Values from experiment

Researchers measured LiMn1.5Fe0.5O4 (Fd-3m, polycrystal, spinel) and found that its Néel temperature is 34 K.
Researchers measured MnO2 and found that its Néel temperature is 94 K.
When NdCoSi2 (Cmcm, CeNiSi2 type) is measured, the Néel temperature is 2.5 K.
Researchers measured TmMnO3 (Pnma, orthorhombic perovskite) and found that its Néel temperature is 44 K.
When Fe2O3 (α, weak ferromagnet) is measured, the Néel temperature is 956 K.
Researchers measured BiFeO3 (R3c, perovskite, R3c) and found that its Néel temperature is 673 K.
When BaFe2As2 (as-grown, coupled structural/magnetic transition) is measured, the Néel temperature is 135 K.
Researchers measured Cr2O3 (film, α, corundum, approximate, (0001) thin film under 1 nm Co) and found that its Néel temperature is 280 K.
When UAs is measured, the Néel temperature is 127 K.
When Rb2FeF4 is measured, the Néel temperature is 56 K.
Researchers measured NdMnO3 (Pnma, polycrystal, orthorhombic perovskite) and found that its Néel temperature is 88 K.
Researchers measured CaFeF5 and found that its Néel temperature is 21 K.
When NiF2 (tetragonal) is measured, the Néel temperature is 73 K.
Researchers measured EuFeO3 (orthorhombic, Fe sublattice ordering, hydrothermal sample) and found that its Néel temperature is 671 K.
When Sr3Cu3(PO4)4 is measured, the Néel temperature is 0.9 K.
When FeCl2 (R-3m, cadmium chloride structure) is measured, the Néel temperature is 24 K.
Researchers measured NiCl2 (hexagonal layer, weighted mean of several measurement methods) and found that its Néel temperature is 50 K.
Researchers measured CoCl2 (CdCl2 type) and found that its Néel temperature is 25 K.
When RbFe3(SO4)2(OH)6 (jarosite) is measured, the Néel temperature is 64 K.
Researchers measured UN (from magnetic Bragg peak intensity) and found that its Néel temperature is 50 K.
Researchers measured NdFe0.5V0.5O3 and found that its Néel temperature is 304 K.
Researchers measured FeSn and found that its Néel temperature is 365 K.
When BaNi2(AsO4)2 is measured, the Néel temperature is 19 K.
When NaNiF3 (Pnma, orthorhombic distorted perovskite) is measured, the Néel temperature is 156 K.